Reported measurements

Q: What density has been measured for Sb (gray, from specific gravity, 293 K)?
A: 6.7 g/cm³.

Task: give the experimental result for Gd2C3 (I-43d, Pu2C3 type).
Answer: density 8.024 g/cm³

Task: give the experimental result for U3O8 (β, orthorhombic).
Answer: density 8.38 g/cm³

Q: What density has been measured for Na2(Al2Si3)O10(H2O)2 (Fdd2, natrolite)?
A: 2.3 g/cm³.

Q: What density has been measured for FeSiO3 (Pbca, orthoferrosilite, 298 K)?
A: 3.99 g/cm³.

Task: give the experimental result for SrYb2O4 (Pnma, CaFe2O4 type, X-ray density).
Answer: density 8.42 g/cm³

Q: What density has been measured for Ho (298 K)?
A: 8.781 g/cm³.

Q: What density has been measured for FeCl2(H2O)2?
A: 2.358 g/cm³.

Task: give the experimental result for Pb2SO5 (lanarkite).
Answer: density 6.9 g/cm³

Task: give the experimental result for NaCaAlF6(H2O) (thomsenolite).
Answer: density 2.98 g/cm³

Q: What density has been measured for NpAl2?
A: 8.189 g/cm³.

Task: give the experimental result for Th (α, face-centred cubic, 298 K).
Answer: density 11.72 g/cm³

Task: give the experimental result for Fe (printed as specific gravity).
Answer: density 7.876 g/cm³

Task: give the experimental result for HgS (black (metacinnabar)).
Answer: density 7.67 g/cm³

Task: give the experimental result for ZnBr2 (orthorhombic, 298 K).
Answer: density 4.201 g/cm³

Q: What density has been measured for Er (given as specific gravity, 293 K)?
A: 9.066 g/cm³.